| formula | melting point [°C], lab-measured |
|---|---|
| AsI3 (hexagonal) | 141 |
| KV(SO4)2(H2O)12 (cubic alum, melts in its water of crystallization) | 20 |
| GdCl3(H2O)6 | 148 |
| K2Mo2O7 | 489 |
| AsS | 310 |
| Al6Si2O13 (mullite, incongruent, to alumina plus liquid) | 1828 |
| K2HPO4(H2O)6 | 13 |
| Al9Co2 (incongruent, equilibrium peritectic temperature) | 970 |
| Y4Al2O9 (monoclinic YAM) | 2020 |
| H2O (ice I, triple point with liquid and vapor) | 0.01 |
| BeAl2O4 (Pnma, alexandrite, Cr3+-doped laser crystal) | 1870 |
| Si (Fd-3m, diamond) | 1413 |
| Cd(NO3)2(H2O)4 | 58 |
| NaI (crystal containing minor NaI dihydrate) | 661 |
| SrS | 2227 |
| U (approximate value, uranium-235) | 1133 |